Reported measurements

composition & method & unit cell \\
\hline
IF7 (solid I, orthorhombic, 128 K) & experiment & a = 8.74 Å, b = 8.87 Å, c = 6.14 Å \\